Measured properties

Experiments find that Pu (P21/m, α) has a linear thermal expansion coefficient of 55 10⁻⁶/K.

Experiments find that Al23O27N5 has a linear thermal expansion coefficient of 5.4 10⁻⁶/K.

Experiments find that Mo (polycrystal, 293 K) has a linear thermal expansion coefficient of 4.697 10⁻⁶/K.

Experiment gives Cu (1000 K) a linear thermal expansion coefficient of 22.4 10⁻⁶/K.

Experiment gives U (α, along c) a linear thermal expansion coefficient of 20.65 10⁻⁶/K.

Experiment gives Si (Fd-3m, diamond, 298 to 1273 K) a linear thermal expansion coefficient of 3.93 10⁻⁶/K.

Experiment gives AgCl (Fm-3m, 300 K) a linear thermal expansion coefficient of 32.4 10⁻⁶/K.

Experiments find that La0.803Sr0.197Cr0.92Co0.08O3 (ceramic, in air, oxygen content nominal, 1273 K) has a linear thermal expansion coefficient of 9.8 10⁻⁶/K.